Laboratory data

formula & method & density [g/cm³] \\
\hline
MgSiO3 (enstatite) & experiment & 3.2 \\
Na (given as specific gravity) & experiment & 0.97 \\